Laboratory data

Experiment gives Ge (for Bi) an activation energy of diffusion of 2.57 eV.

Experiments find that Mo (for P, 2273 to 2493 K) has an activation energy of diffusion of 3.4908 eV.

Experiments find that Al2O3 (R-3c, α (corundum), intrinsic, for O) has an activation energy of diffusion of 6.59 eV.

Experiment gives Si (for In) an activation energy of diffusion of 3.9028 eV.

Experiments find that Si (positive-vacancy component, scales with p/ni, for Al) has an activation energy of diffusion of 4.2 eV.

Experiments find that CdS (for S, 1023 to 1323 K) has an activation energy of diffusion of 2.4 eV.

Experiment gives Ni (below Curie point, best fit to compiled data, for H) an activation energy of diffusion of 0.408 eV.

Experiment gives Bi1.6Pb0.4Sr2Ca2Cu3O10 (2223, oxygen in-diffusion, flowing oxygen, nominal oxygen content, for O) an activation energy of diffusion of 0.87 eV.